Experimental results

When BC2N is measured, the band gap is 2.0 eV.

When CuGaSe2 is measured, the band gap is 1.6 eV.

Researchers measured Yb2O3 and found that its band gap is 4.8 eV.

When Si (black silicon (nanotextured surface), approximate) is measured, the band gap is 1.1 eV.

Researchers measured InAs0.06Sb0.94 (film, extrapolated to 0 K, thermal gap, epilayer on GaAs, intrinsic carrier density fit, 0 K) and found that its band gap is 0.2 eV.

When C (Fd-3m, diamond, approximate value, undoped) is measured, the band gap is 5.5 eV.

When CdS (P63mc, wurtzite, direct) is measured, the band gap is 2.6 eV.

When C (diamond II) is measured, the band gap is 5.5 eV.

When Si (indirect, X minimum, 298 K) is measured, the band gap is 1.1 eV.

Researchers measured InP (300 K) and found that its band gap is 1.3 eV.

When NaF is measured, the band gap is 11.0 eV.

Researchers measured CuCl (F-43m, zincblende, exciton absorption series, 4 K) and found that its band gap is 3.4 eV.

Researchers measured Zn3As2 (298 K) and found that its band gap is 0.9 eV.

When (Cu0.5Ag0.5)2ZnSnSe4 is measured, the band gap is 1.2 eV.

When In0.71Ga0.29As0.64P0.36 (film, n-type, LPE, 300 K) is measured, the band gap is 0.9 eV.

Researchers measured Bi2Te3 (approximate) and found that its band gap is 0.2 eV.

Researchers measured Cu2O (direct) and found that its band gap is 2.2 eV.

Researchers measured CuInS2 (I-42d, chalcopyrite, 298 K) and found that its band gap is 1.5 eV.

Researchers measured BP (F-43m, zincblende, indirect, 300 K) and found that its band gap is 2.0 eV.

Researchers measured Si (amorphous, film, hydrogenated a-Si:H, about 10 at.% H, 300 K) and found that its band gap is 1.7 eV.

When Cu2ZnSnSe4 (direct) is measured, the band gap is 1.0 eV.

When SiC (F-43m, 3C) is measured, the band gap is 2.4 eV.

When ZnO (P63mc, wurtzite, minimum gap) is measured, the band gap is 3.6 eV.

When CdTe (approximate value) is measured, the band gap is 1.4 eV.